[experimental] Na2Zn3(Re6Se8(CN)6)2(H2O)24 (mean distance, for Re-Se): bond length = 2.517 Å
[experimental] Al2SiO5 (P-1, kyanite, mean, octahedral Al1 site, for Al-O): bond length = 1.902 Å